Experimental results

Task: give the experimental result for GaN (from Fe impurity level alignment, with AlN).
Answer: size of the conduction band offset 2.3 eV

Q: What size of the conduction band offset has been measured for ZnSe (crystalline ZnSe on GaAs(100), with GaAs)?
A: 0.05 eV.

Q: What size of the conduction band offset has been measured for Si3N4 (amorphous, film, approximate, nominal SiN, with GaN, Si3N4's edge is higher)?
A: 2.3 eV.

Task: give the experimental result for Si (amorphous, film, hydrogenated amorphous Si (a-Si:H) on crystalline Si; a-Si:H edge higher, with Si).
Answer: size of the conduction band offset 0.15 eV